Laboratory data

Co2AlHf (Fm-3m, L2_1 (Heusler)) by measurement -> unit cell a = 6.009 Å
CuScS2 (P3m1, trigonal) by measurement -> unit cell c = 6.099 Å
Pb0.78Sn0.22Te (orthorhombic, incommensurate superstructure, basic cell, 78 K) by measurement -> unit cell a = 4.523 Å, b = 4.532 Å, c = 6.407 Å
Na0.5La0.5TiO3 (perovskite, cubic or pseudocubic cell) by measurement -> unit cell a = 3.86 Å